Pd3Te2 (Cmcm, Rh3Te2 type, X-ray density) by measurement -> density 9.87 g/cm³
SiC (ceramic, alpha, hot-pressed, 298 K) by measurement -> density 3.2 g/cm³
Ag6HgGeSe6 (γ-phase, orthorhombic, calculated from X-ray data) by measurement -> density 7.192 g/cm³
SrSO4 (celestite, given as specific gravity) by measurement -> density 3.97 g/cm³
U (β, tetragonal) by measurement -> density 18.11 g/cm³
Mn2SiO4 (tephroite, 298 K) by measurement -> density 4.154 g/cm³
HfO2 (film, crystalline anodic oxide on Hf) by measurement -> density 10 g/cm³
Ni0.744Fe0.214Cr0.042 (75.5Ni-20.7Fe-3.8Cr by weight, slowly cooled) by measurement -> density 8.56 g/cm³